Measurements on CaSO4 (Cmcm, at 430.8 nm, anhydrite, least principal value) yield a refractive index of 1.5798.
Measurements on ZnSe (at 490 nm, zincblende) yield a refractive index of 2.8.
Measurements on Na5Al3F14 (film, at 500 nm) yield a refractive index of 1.35.
By experiment, one obtains for MgFe2(PO4)2(OH)2(H2O)8 (P-1, at 589 nm, ushkovite, least principal value) a refractive index of 1.584.
Measurements on ZnO (powder, pigment, average index) yield a refractive index of 2.01.
Measurements on Na4CaAl12(PO4)8(OH)18(H2O)6 (at 589 nm, wardite, natural crystal, Fairfield, in the basal plane) yield a refractive index of 1.59.
Measurements on TiO2 (at 589 nm, brookite, greatest principal value) yield a refractive index of 2.741.
Measurements on Mn13Al4Sb2Si2O28 (C2/m, at 589 nm, katoptrite, greatest principal value) yield a refractive index of 1.95.
Measurements on BeMg3Al8O16 (at 589 nm, taaffeite, mean index) yield a refractive index of 1.72.
Measurements on CaCO3 (Pnma, at 589 nm, aragonite, mean of the principal indices) yield a refractive index of 1.633.
Measurements on Fe2O3 (R-3c, at 589 nm, hematite, mean over optical directions) yield a refractive index of 3.08.
Measurements on MgB6O10(H2O)5 (at 589 nm, aksaite, greatest principal value) yield a refractive index of 1.526.
Measurements on CuAl6(PO4)4(OH)8(H2O)4 (P-1, at 589 nm, turquoise, middle principal value) yield a refractive index of 1.62.
Measurements on Ca3MgSi2O8 (P21/c, at 589 nm, merwinite, greatest principal value) yield a refractive index of 1.724.
Measurements on Be (at 206.6 nm, 298 K) yield a refractive index of 0.85.
By experiment, one obtains for NaMg3Al6(BO3)3Si6O18(OH)4 (at 589 nm, dravite, single value) a refractive index of 1.65.